Reported measurements

compound, source, zone-centre LO phonon [cm⁻¹]
CdSe (bulk), experimental, 210
"GaN (A1, extraordinary ray, along c)", experimental, 744
"CdF2 (Fm-3m, fluorite, 298 K)", experimental, 404
"NiO (Fm-3m, NaCl type)", experimental, 580
"TlBr (at 5 K or lower, 5 K)", experimental, 117
"AlN (P63mc, wurtzite, A1, unstrained)", experimental, 888.9
BN (cubic), experimental, 1310
Ga0.47In0.53As (InAs-like mode), experimental, 233
"GaSb (F-43m, zincblende, unstrained, 298 K)", experimental, 234.6
AlN (film), experimental, 888
"GaAs (film, polycrystalline CVD film on sapphire, low carrier density)", experimental, 292
NpO2 (1LO Raman band), experimental, 568
"AgF (Fm-3m, film, rock-salt, 143 K)", experimental, 322
"GaN (P63mc, wurtzite, E1)", experimental, 745
"InP (F-43m, zincblende)", experimental, 345
"InN (P63mc, film, wurtzite, A1, textured film on ceramic)", experimental, 585
"SiC (cubic, CVD material with residual strain)", experimental, 975
"CdTe (F-43m, zincblende, 77 K)", experimental, 170
Al0.48In0.52As (InAs-like mode), experimental, 236
"InN (P63mc, film, wurtzite, A1, heteroepitaxial, residual stress)", experimental, 586
"ZnS (P63mc, wurtzite, A1)", experimental, 351
"CdS0.54Se0.46 (lower of two modes, polarization not determined)", experimental, 200.6
"Cd0.9Mn0.1Te (CdTe-like mode, 298 K)", experimental, 161
CdSe, experimental, 209